NpAl2 (Laves) by measurement -> saturation moment per atom 0.467 μB
NdCo12B6 (R-3m, at 2 T, 4 K) by measurement -> saturation moment per atom 0.432 μB
ThFe3H1.7 (approximate hydrogen content) by measurement -> saturation moment per atom 0.768 μB
Co2MnAl (bulk) by measurement -> saturation moment per atom 1.01 μB
NiFeAlO4 (Fd-3m, spinel, quenched from 1350 C, fields to 9 kOe, down to 77 K) by measurement -> saturation moment per atom 0.06 μB
Ni0.897Ti0.103 (extrapolated to 0 K, 0 K) by measurement -> saturation moment per atom 0.22 μB
Ni0.8Zn0.2Fe2O4 by measurement -> saturation moment per atom 0.514 μB
Ho (extrapolated to 0 K, 0 K) by measurement -> saturation moment per atom 10.34 μB
Fe (from saturation magnetization) by measurement -> saturation moment per atom 2.22 μB
CoFe2O4 by measurement -> saturation moment per atom 0.529 μB
Pr0.4Dy0.6Al2 (4.2 K) by measurement -> saturation moment per atom 1.48 μB
Mg1.5FeSn0.5O4 (Fd-3m, spinel, quenched from 900 C) by measurement -> saturation moment per atom 0.0957 μB